Values from experiment

formula	unit cell (lab-measured)
HgO (montroydite)	a = 5.525 Å, b = 6.607 Å, c = 3.522 Å
ZrB2 (hexagonal, given as Burgers vector equal to a)	a = 3.17 Å
NaK3(PO3F)2 (P-3, glaserite type)	a = 5.761 Å, c = 7.374 Å
Ag3.2Hg2.4SiSe6 (cubic, δ-phase)	a = 10.711 Å
CuZn (Pm-3m, β' (β-brass), CsCl type, 298 K)	a = 2.95 Å
SrMgUO2(CO3)3(H2O)12 (strontium swartzite)	a = 11.216 Å, b = 14.739 Å, c = 6.484 Å
K2CoF4 (I4/mmm, K2MgF4 type)	a = 4.074 Å, c = 13.08 Å
BaNi(CN)4(H2O)4	a = 11.71 Å, b = 13.48 Å, c = 6.63 Å
Ni50.6Mn28.0Ga21.5 (10M martensite, pseudo-tetragonal axes)	a = 5.95 Å, c = 5.51 Å
ZrNiSi (Co2Si type)	a = 6.47 Å, b = 3.815 Å, c = 7.263 Å
PbSeO3 (molybdomenite, monoclinic)	c = 6.634 Å
BaMnO2.92 (P-6m2, 6H')	a = 5.662 Å, c = 13.999 Å
Hg3S2Cl2 (γ, orthorhombic)	b = 16.843 Å
Al3Ti	c = 8.574 Å
GaTe	a = 23.81 Å, b = 4.076 Å, c = 10.48 Å
Cr2GaN (hexagonal)	a = 2.875 Å
Rb2Be2Si2O7 (P2nn setting)	a = 8.92 Å, b = 8.32 Å, c = 5.15 Å
FeSe (P4/nmm, β, PbO structure, slight Fe excess)	a = 3.762 Å, c = 5.502 Å
CaAl4Si2O11 (P63/mmc, CAS phase, hexagonal Ba-ferrite type)	a = 5.4 Å, c = 12.7 Å
Pd3Sn (Pm-3m, L1_2)	a = 3.976 Å
Cs2AgPrCl6 (Fm-3m, elpasolite (cubic K2NaAlF6 type))	a = 10.878 Å
Al2Si2O5(OH)4 (nacrite, 298 K)	a = 8.909 Å, b = 5.146 Å, c = 15.697 Å
K2V2O2(O2)4(H2O)4 (triclinic cell)	a = 6.501 Å, b = 7.882 Å, c = 7.501 Å
Sc2OC (Fm-3m, NaCl type)	a = 4.561 Å